Values from experiment

composition, source, linear thermal expansion coefficient [10⁻⁶/K]
Ba, experimental, 18.5
"C (polycrystal, graphite, pyrolytic graphite, along c, 3033 K)", experimental, 23.4